Reported measurements

[lab-measured] Mg1.75Mn0.25Ni (powder, hexagonal Mg2Ni type, nanocrystalline, mechanically alloyed and annealed): unit cell = a = 5.185 Å, c = 13.097 Å
[lab-measured] Sb2Se2.1S0.9: unit cell = a = 11.687 Å, b = 3.938 Å, c = 11.54 Å
[lab-measured] Y2NiB10 (298 K): unit cell = a = 5.557 Å, b = 11.109 Å, c = 4.15 Å
[lab-measured] PuS0.95 (Fm-3m, NaCl type): unit cell = a = 5.528 Å
[lab-measured] MgB2 (P6/mmm): unit cell = a = 3.074 Å, c = 3.534 Å
[lab-measured] Tl2Cl3 (P-31c): unit cell = a = 14.33 Å, c = 25.15 Å
[lab-measured] MgFe4(SO4)6(OH)2(H2O)20 (magnesiocopiapite): unit cell = a = 7.37 Å, b = 18.89 Å
[lab-measured] Mn1.98Ga0.02O3 (cubic, α-Mn2O3 type, 298 K): unit cell = a = 9.412 Å
[lab-measured] Rb2TmCl5 (powder, Cs2DyCl5 type): unit cell = a = 14.621 Å, b = 9.465 Å, c = 7.271 Å
[lab-measured] FeAs2 (marcasite): unit cell = a = 5.3 Å, b = 5.983 Å, c = 2.882 Å
[lab-measured] Li2SnF6 (β, Na2SnF6 type): unit cell = a = 4.74 Å, b = 4.68 Å, c = 10.31 Å
[lab-measured] Mn3.1Ge0.9 (P63/mmc, polycrystal, D0_19): unit cell = a = 5.363 Å, c = 4.327 Å
[lab-measured] Ca0.92Na0.08FFeAs (P4/nmm, ZrCuSiAs type): unit cell = a = 3.877 Å, c = 8.599 Å
[lab-measured] PbTeO3 (cubic): unit cell = a = 8.794 Å
[lab-measured] TbMn2O5: unit cell = a = 7.325 Å, b = 8.517 Å, c = 5.675 Å
[lab-measured] Ni0.989P0.011 (Fm-3m, powder, Cu type, annealed at 700 °C, 298 K): unit cell = a = 3.524 Å
[lab-measured] Nd5Co2B6 (R-3m, 298 K): unit cell = a = 5.435 Å, c = 24.4 Å
[lab-measured] AgCuSe (orthorhombic, phase coexisting with Cu2Se in Ag0.4Cu1.6Se crystal, 293 K): unit cell = a = 4.102 Å, b = 20.362 Å, c = 6.292 Å
[lab-measured] Ba2Ge2S6 (monoclinic): unit cell = a = 15.372 Å, b = 5.761 Å, c = 13.42 Å
[lab-measured] Lu3Pd4Ge4 (Gd3Cu4Ge4 type, 298 K): unit cell = a = 4.137 Å, b = 6.919 Å, c = 13.823 Å
[lab-measured] SiB6 (orthorhombic): unit cell = a = 14.346 Å, b = 18.226 Å, c = 9.848 Å
[lab-measured] ZnGaInS4 (defect chalcopyrite): unit cell = a = 5.3 Å, c = 10.5 Å
[lab-measured] Li0.494Al0.506 (Fd-3m, B32 (NaTl type)): unit cell = a = 6.367 Å
[lab-measured] CrSe (P63/mmc, NiAs type): unit cell = a = 3.68 Å, c = 6.02 Å
[lab-measured] GaSbO4 (P42/mnm, C4 (rutile) type): unit cell = a = 4.6 Å, c = 3.04 Å
[lab-measured] Fe (Im-3m, powder, α, in multiphase product, ammonia at 450 C): unit cell = a = 2.865 Å
[lab-measured] LiY9Si6O26 (apatite): unit cell = a = 9.34 Å, c = 6.72 Å
[lab-measured] YMnO3 (P63cm, film, hexagonal, compressively strained oxygen-deficient film on Al2O3): unit cell = c = 10.9 Å
[lab-measured] Cs3BP2: unit cell = a = 9.834 Å, b = 9.674 Å, c = 9.859 Å
[lab-measured] K4Fe(CN)6(H2O)3 (monoclinic): unit cell = a = 9.34 Å, b = 16.87 Å, c = 9.34 Å
[lab-measured] Cd3Mg (P63/mmc, DO19): unit cell = a = 6.23 Å, c = 5.05 Å
[lab-measured] Ni3Sn4 (Ni3Sn4 type): unit cell = b = 4.06 Å